Measured properties

compound, source, refractive index
"La2(SO4)3(H2O)9 (at 589 nm, along c, 298 K)", measured, 1.569
"LiIO3 (at 354.7 nm, in the basal plane)", measured, 1.9822
"KI (at 248 nm, cubic)", measured, 2.0548
"Ca3Mg(SiO4)2 (at 589 nm, merwinite)", measured, 1.711
"CdO (at 671 nm, cubic, lithium line)", measured, 2.49
"Tl2Pu(NO3)6 (at 589 nm, middle principal value)", measured, 1.721
"LiNbO3 (at 633 nm, 3m, in the basal plane)", measured, 2.286
"NaCa2Al5Si13O36(H2O)14 (at 589 nm, stilbite, least principal value)", measured, 1.492
"LiNbO3 (R3c, at 420 nm, 0.5 wt% MgO added, along c, 298 K)", measured, 2.3038
"Na8Al6Si6O24(OH)2(H2O)2 (P63, at 589 nm, hydroxycancrinite, in the basal plane)", measured, 1.494
"HgS (at 589 nm, in the basal plane)", measured, 2.822
"SiO2 (P42/mnm, at 589 nm, stishovite, along c)", measured, 1.83